Values from experiment

formula, source, microindentation hardness [kgf/mm²]
Ta2C (50-200 g load), measured, 947
SrB6 (30 g load), measured, 2920
HfC, measured, 2900
TaC (cubic (A1)), measured, 1790
WC, measured, 2200
"Ni (film, deposited at 220 °C, 298 K)", measured, 600
CdTe, measured, 56
B4C, measured, 2940
B, measured, 3340
"ThO2 (Fm-3m, fluorite)", measured, 945
"Cu87.35Al11.8Cr0.5Zr0.35 (polycrystal, solid solution, homogenized at 800 C and quenched)", measured, 203
ZnSiP2, measured, 1100
ZrN0.85 (load 100 g), measured, 1480
SiO2 (β-quartz (low-temperature form)), measured, 820
NbSi2 (hexagonal), measured, 1050
"Mo5Si3 (T1 tetragonal, 100 g load)", measured, 1170
"InSb0.85Te0.15 (F-43m, polycrystal, zincblende)", measured, 230
"AlN (average over anisotropy, 300 K)", measured, 1200
Cu3Sn (ε), measured, 560
TiSi2 (orthorhombic), measured, 892
NbP (β-NbP), measured, 599
"Cu9Ge6As3Se12 (50 g load, limit of homogeneous range)", measured, 430
ZrC, measured, 2625
"CdSnAs2 (I-42d, chalcopyrite)", measured, 395
NbC (cubic), measured, 1960
AgGe2P3, measured, 615
Fe3Al, measured, 350
Nb2N (hexagonal), measured, 1720
TiC (293 K), measured, 3500
"CuAl2 (θ, body-centred tetragonal, approximate value)", measured, 450
"Bi0.158Sb0.842 (polycrystal, solid-solution grain in air-cooled alloy, composition from hardness calibration curve, 298 K)", measured, 81.3
"HfC0.99 (Fm-3m, B1)", measured, 2700